Measurements on LiI (273 K) yield a linear thermal expansion coefficient of 58 10⁻⁶/K.
By experiment, one obtains for LaBr3 (P63/m, hexagonal, along c) a linear thermal expansion coefficient of 13.46 10⁻⁶/K.
By experiment, one obtains for Mo (nominal value of certified reference material, 293 K) a linear thermal expansion coefficient of 5 10⁻⁶/K.
By experiment, one obtains for Al2O3 (alumina) a linear thermal expansion coefficient of 8.5 10⁻⁶/K.
Measurements on CoGa2O4 (spinel, 293 to 1273 K) yield a linear thermal expansion coefficient of 9 10⁻⁶/K.
Measurements on (ZrO2)0.98(Y2O3)0.02 (P42/nmc, tetragonal, along a, 298 to 873 K) yield a linear thermal expansion coefficient of 8.22 10⁻⁶/K.
Measurements on LiN2H5SO4 (β, orthorhombic, along b, 298 K) yield a linear thermal expansion coefficient of 13.5 10⁻⁶/K.
By experiment, one obtains for Ta (100 K) a linear thermal expansion coefficient of 5.02 10⁻⁶/K.
By experiment, one obtains for Ag (1200 K) a linear thermal expansion coefficient of 29.6 10⁻⁶/K.
By experiment, one obtains for TiO2 (tetragonal) a linear thermal expansion coefficient of 8.8 10⁻⁶/K.
By experiment, one obtains for LaCr0.7Mg0.05Al0.25O3 a linear thermal expansion coefficient of 9.8 10⁻⁶/K.
Measurements on MoSi2 (tetragonal) yield a linear thermal expansion coefficient of 8.3 10⁻⁶/K.
By experiment, one obtains for Si (200 K) a linear thermal expansion coefficient of 1.5 10⁻⁶/K.
Measurements on Mn3Cu0.5Si0.1Ge0.4N (antiperovskite, mean, room to liquid nitrogen temperature, 77 to 298 K) yield a linear thermal expansion coefficient of 1.3 10⁻⁶/K.
By experiment, one obtains for La10Si6O27 (ceramic, in air) a linear thermal expansion coefficient of 9.7 10⁻⁶/K.
Measurements on Cd (linear, one third of volume coefficient, 300 K) yield a linear thermal expansion coefficient of 31.5 10⁻⁶/K.
Measurements on (La0.8Sr0.2)0.95FeO3 (ceramic, perovskite, oxygen-deficient (3-delta), 298 to 1273 K) yield a linear thermal expansion coefficient of 12.03 10⁻⁶/K.
By experiment, one obtains for EuSe (Fm-3m, NaCl type) a linear thermal expansion coefficient of 18.2 10⁻⁶/K.
Measurements on TiN (mean) yield a linear thermal expansion coefficient of 9.4 10⁻⁶/K.
By experiment, one obtains for AgCl (313 K) a linear thermal expansion coefficient of 32.94 10⁻⁶/K.
Measurements on AlN (300 K) yield a linear thermal expansion coefficient of 2.58 10⁻⁶/K.
By experiment, one obtains for TiC (Fm-3m, NaCl type) a linear thermal expansion coefficient of 7.4 10⁻⁶/K.
Measurements on CaWO4 (along c, 400 K) yield a linear thermal expansion coefficient of 18.7 10⁻⁶/K.
By experiment, one obtains for KBr (6 K) a linear thermal expansion coefficient of 0.025 10⁻⁶/K.